Laboratory data

In the laboratory, Al6Si2O13 (mullite, 293 K) shows a density of 3.2 g/cm³.